Experiments find that PdF2 (P42/mnm, rutile) has a density of 5.85 g/cm³.

Experiment gives Y(IO3)3 (calculated X-ray density) a density of 5.26 g/cm³.

Experiment gives S (monoclinic, specific gravity, water at 0 C = 1) a density of 1.958 g/cm³.

Experiments find that MgSiO3 (enstatite, given as specific gravity, 298 K) has a density of 3.209 g/cm³.